Experimental results

compound	formation enthalpy (experimental) [kJ/mol]
CsClO4 (Pnma, H0_2, 298.15 K)	-434.4
Ba2CaNpO6 (298.15 K)	-3159.3
LiCl (cubic, 298 K)	-408.4
S2NAsF6 (298 K)	-1413.8
Sm2O3	-1818
HgSe (α, 298 K)	-57.011
CdSnAs2	-60.7
CoS (precipitated)	-80.75
Yb2O3 (C-type)	-1815
B4C (298 K)	-71.55
Ca(BO2)2 (Pbcn, 298 K)	-2031
Zn2TiO4 (spinel, 298.15 K)	-1652.1
CuCl2 (monoclinic)	-216
H3BO3 (298 K)	-1087.9
UB2 (hexagonal, 298 K)	-147.7
CaSO4(H2O)2 (gypsum, 298 K)	-2021.1